By experiment, one obtains for CaMg(CO3)2 (dolomite, cation-oxygen distance, six-fold site mean, for Mg-O) a bond length of 2.1 Å.

Measurements on TlI (Fm-3m, NaCl structure, for Tl-I) yield a bond length of 3.5 Å.

By experiment, one obtains for Rb2ZrCl6 (cubic, for Zr-Cl) a bond length of 2.4 Å.

By experiment, one obtains for C (Fd-3m, diamond, for C-C, 298 K) a bond length of 1.6 Å.

By experiment, one obtains for Cs (Im-3m, bcc, for Cs-Cs, 293 K) a bond length of 5.3 Å.

Measurements on Y0.8Pr0.2Ba2Cu3O7 (orthorhombic, Ba-O(4) bond, for Ba-O) yield a bond length of 2.9 Å.

Measurements on Rb2As2F10O(H2O) (As(2) to bridging O, for As-O) yield a bond length of 1.7 Å.

Measurements on SmOCl (P4/nmm, PbFCl type, for Sm-O) yield a bond length of 2.3 Å.

Measurements on Ba2CuV2F12 (P-1, shortest of 12, for Ba-F) yield a bond length of 2.7 Å.

Measurements on ClF2SbF6 (triclinic, terminal F in cation, for Cl-F) yield a bond length of 1.6 Å.

By experiment, one obtains for W2CoB2 (W2CoB2 type (oI10), for Co-B) a bond length of 2.1 Å.

Measurements on Pt (bulk metal, for Pt-Pt) yield a bond length of 2.8 Å.

Measurements on MgCr2O4 (Fd-3m, spinel, tetrahedral A site, for Mg-O) yield a bond length of 2 Å.

Measurements on KMg3AlSi3O10(OH)2 (phlogopite, mean of six, M2 site, for Mg-O) yield a bond length of 2.1 Å.

By experiment, one obtains for NaCoHP2O7 (shortest metal-oxygen distance, for Co-O) a bond length of 2 Å.

By experiment, one obtains for K2MnO4 (Pnma, for Mn-O) a bond length of 1.7 Å.

By experiment, one obtains for Cu(NH3)4I4 (for Cu-N) a bond length of 2 Å.

Measurements on La1.7Bi0.3MnCoO6 (Mn and Co share the site, Mn(Co)-O distance, for Mn-O) yield a bond length of 2 Å.

Measurements on Zr70Pd30 (icosahedral quasicrystal, for Pd-Pd) yield a bond length of 3 Å.

Measurements on PrSr2Mn2O7 (polycrystal, apical Mn-O(2), for Mn-O, 298 K) yield a bond length of 2 Å.

By experiment, one obtains for KMnCl3(H2O)2 (shortest Mn-O(water) distance, for Mn-O) a bond length of 2.2 Å.

By experiment, one obtains for Cu3PS2.36Se1.64 (Cu1 to mixed chalcogen site 1, for Cu-(S,Se)) a bond length of 2.3 Å.

By experiment, one obtains for KCuF3 (shortest bonds of distorted octahedron, for Cu-F) a bond length of 1.9 Å.

Measurements on Cu(NO3)2(H2O)2.5 (C2/c, for N-O) yield a bond length of 1.2 Å.

Measurements on Ga (orthorhombic, for Ga-Ga, 298 K) yield a bond length of 2.5 Å.

By experiment, one obtains for AmTe (Fm-3m, NaCl type (B1), for Am-Te) a bond length of 3.1 Å.

Measurements on Kr (Fm-3m, fcc, extrapolated to 0 K, for Kr-Kr) yield a bond length of 4 Å.

Measurements on SnI4 (Pa-3, for Sn-I) yield a bond length of 2.6 Å.

Measurements on NiS2 (Pa-3, pyrite, for S-S) yield a bond length of 2.1 Å.

By experiment, one obtains for BN (cubic, for B-N) a bond length of 1.6 Å.

Measurements on YBa2Cu3O6.81 (Pmmm, orthorhombic, Y-O(3) bond, for Y-O) yield a bond length of 2.4 Å.

By experiment, one obtains for K2S3 (Cmc21, for S-S) a bond length of 2.1 Å.